KF (303 to 348 K) was studied experimentally, and its volume thermal expansion coefficient equals 110 10⁻⁶/K. As measured, Br2 (Cmce, orthorhombic, 167 to 250 K) is found to have a volume thermal expansion coefficient of 247 10⁻⁶/K. KBr (150 K) was studied experimentally, and its volume thermal expansion coefficient equals 99.5 10⁻⁶/K. Au (298 K) was studied experimentally, and its volume thermal expansion coefficient equals 42.6 10⁻⁶/K. Mg2SiO4 (olivine, 673 K) was studied experimentally, and its volume thermal expansion coefficient equals 38 10⁻⁶/K. ZrScMo2VO12 (Pbcn, orthorhombic) was studied experimentally, and its volume thermal expansion coefficient equals -6.55 10⁻⁶/K. NaAlSi3O8 (albite, 1073 K) was studied experimentally, and its volume thermal expansion coefficient equals 33 10⁻⁶/K. As measured, AgGaTe2 (I-42d, powder, chalcopyrite, 301 K) is found to have a volume thermal expansion coefficient of 27.37 10⁻⁶/K. As measured, Fe2SiO4 (600 K) is found to have a volume thermal expansion coefficient of 31.2 10⁻⁶/K. LiAlSiO4 (β-eucryptite) was studied experimentally, and its volume thermal expansion coefficient equals -1.9 10⁻⁶/K. MgF2 (P42/mnm, rutile, 298 K) was studied experimentally, and its volume thermal expansion coefficient equals 32.4 10⁻⁶/K. As measured, MgO (Fm-3m, periclase, assessed, 1000 K) is found to have a volume thermal expansion coefficient of 44.65 10⁻⁶/K. As measured, H2O (ice, 223 K) is found to have a volume thermal expansion coefficient of 130 10⁻⁶/K. As measured, W (273 to 373 K) is found to have a volume thermal expansion coefficient of 13 10⁻⁶/K. Na (from analytical expression for expansivity data, 345 K) was studied experimentally, and its volume thermal expansion coefficient equals 223.26 10⁻⁶/K. MgO (1300 K) was studied experimentally, and its volume thermal expansion coefficient equals 47 10⁻⁶/K. Fe (Fm-3m, austenite, austenite phase of carbon steel, 0% C row) was studied experimentally, and its volume thermal expansion coefficient equals 70 10⁻⁶/K. KIO3 (mean over range, 79 to 195 K) was studied experimentally, and its volume thermal expansion coefficient equals 90 10⁻⁶/K. As measured, MgO (800 K) is found to have a volume thermal expansion coefficient of 43.1 10⁻⁶/K. Fe was studied experimentally, and its volume thermal expansion coefficient equals 36.8 10⁻⁶/K. Al (99.5% purity (1350 aluminum)) was studied experimentally, and its volume thermal expansion coefficient equals 68.1 10⁻⁶/K. As measured, SiO2 (amorphous, 273 to 373 K) is found to have a volume thermal expansion coefficient of 1.8 10⁻⁶/K. As measured, KOH (303 to 403 K) is found to have a volume thermal expansion coefficient of 196 10⁻⁶/K. I2 (Cmce, orthorhombic, 273 to 387 K) was studied experimentally, and its volume thermal expansion coefficient equals 281 10⁻⁶/K. KCl (sylvite, 298 K) was studied experimentally, and its volume thermal expansion coefficient equals 110.9 10⁻⁶/K. BiI3 (79 to 194 K) was studied experimentally, and its volume thermal expansion coefficient equals 110 10⁻⁶/K. NaI was studied experimentally, and its volume thermal expansion coefficient equals 138 10⁻⁶/K. As measured, LiI (Fm-3m, rock salt, 295 K) is found to have a volume thermal expansion coefficient of 180 10⁻⁶/K. Mg (three times linear coefficient) was studied experimentally, and its volume thermal expansion coefficient equals 78 10⁻⁶/K. As measured, Sb (solid at the melting point) is found to have a volume thermal expansion coefficient of 33 10⁻⁶/K. CaO (600 K) was studied experimentally, and its volume thermal expansion coefficient equals 38.1 10⁻⁶/K. SiO2 (quartz) was studied experimentally, and its volume thermal expansion coefficient equals 34.3 10⁻⁶/K.